Laboratory data

## Al2O3 (R-3c, sapphire)
Experimental results
Knoop hardness: 1400 kgf/mm²

## BeO (ceramic)
Experimental results
Knoop hardness: 1000 kgf/mm²